{"formula": "Ce0.32Pr0.29Nd0.39OBiS2", "source": "experimental", "unit cell": "c = 13.62 Å"}
{"formula": "ReF5 (VF5 type)", "source": "experimental", "unit cell": "a = 5.7 Å, b = 17.23 Å, c = 7.67 Å"}
{"formula": "ScAs (Fm-3m, NaCl type)", "source": "experimental", "unit cell": "a = 5.487 Å"}
{"formula": "Nd2Ca6Na2(PO4)6F2 (P63/m, apatite)", "source": "experimental", "unit cell": "a = 9.406 Å, c = 6.907 Å"}
{"formula": "H (Fm-3m, fcc, solid hydrogen below -271.9 C)", "source": "experimental", "unit cell": "a = 5.338 Å"}
{"formula": "Ce (P63/mmc, β, double hcp (ABAC), phase stable -150 to -10 C)", "source": "experimental", "unit cell": "a = 3.68 Å, c = 11.92 Å"}
{"formula": "CaCu(OH)(VO4) (tangeite)", "source": "experimental", "unit cell": "a = 7.44 Å, b = 9.24 Å, c = 5.9 Å"}
{"formula": "EuPr2S4 (I-43d, Th3P4 type)", "source": "experimental", "unit cell": "a = 8.658 Å"}
{"formula": "GdNiGa4 (YNiAl4 type)", "source": "experimental", "unit cell": "a = 4.098 Å, b = 15.36 Å, c = 6.591 Å"}
{"formula": "Ca1.67Mn0.33(HSiO4)(OH) (poldervaartite)", "source": "experimental", "unit cell": "a = 9.398 Å, b = 9.139 Å, c = 10.535 Å"}
{"formula": "SrFe12O19 (powder, combustion-synthesised fine powder, ODH fuel)", "source": "experimental", "unit cell": "a = 5.88 Å, c = 23.22 Å"}
{"formula": "Bi0.9Dy0.1FeO3 (R3c, powder, rhombohedral R3c)", "source": "experimental", "unit cell": "a = 5.564 Å, c = 13.817 Å"}
{"formula": "Ga (γ-Ga, metastable form)", "source": "experimental", "unit cell": "b = 13.56 Å, c = 5.19 Å"}
{"formula": "HgTe (F-43m, zincblende)", "source": "experimental", "unit cell": "a = 6.48 Å"}
{"formula": "K5Pb5PCr5O24F2 (P63/m, powder, apatite, nominal composition)", "source": "experimental", "unit cell": "a = 10.3 Å, c = 7.57 Å"}
{"formula": "Sr2Co2O5 (brownmillerite, local microdomain cell, intra-layer ordered chains)", "source": "experimental", "unit cell": "a = 5.464 Å, b = 15.649 Å"}
{"formula": "BaFe12O19 (M-type hexagonal ferrite)", "source": "experimental", "unit cell": "a = 5.89 Å, c = 23.2 Å"}
{"formula": "Cu3PSe4 (powder, enargite type)", "source": "experimental", "unit cell": "a = 7.7 Å, b = 6.7 Å, c = 6.396 Å"}
{"formula": "AlBr3 (AlBr3 type, monoclinic)", "source": "experimental", "unit cell": "b = 7.03 Å"}
{"formula": "Fe0.91S (pyrrhotite 5C, orthorhombic)", "source": "experimental", "unit cell": "a = 5.744 Å, b = 3.446 Å, c = 5.976 Å"}
{"formula": "Cs0.94(NH4)0.06H2PO4 (monoclinic, paraelectric, 298 K)", "source": "experimental", "unit cell": "a = 7.893 Å, b = 6.383 Å, c = 4.876 Å"}
{"formula": "Na2MnCl4 (Sr2PbO4 type)", "source": "experimental", "unit cell": "a = 6.93 Å, b = 11.86 Å, c = 3.86 Å"}
{"formula": "CsGaGeSnSe6", "source": "experimental", "unit cell": "a = 10.425 Å, c = 9.443 Å"}
{"formula": "Ce10Fe30Al60 (R-3m, Th2Zn17 type, Ce2(Fe,Al)17 solid solution)", "source": "experimental", "unit cell": "a = 8.998 Å, c = 12.87 Å"}